Experimental results

| composition | spontaneous polarisation [μC/cm²], experimental |
|---|---|
| CaB3O4(OH)3(H2O) | 0.65 |